Values from experiment

compound & method & cohesive energy [kJ/mol] \\
\hline
Na2CO3 (enthalpy of atomisation at 298 K, 298 K) & experiment & 2809.5 \\
SnO (enthalpy at 298 K, per formula unit, 298.15 K) & experiment & 837.1 \\
Ti (0 K) & experiment & 467 \\
Ru (sublimation enthalpy at 25 C, 298 K) & experiment & 670 \\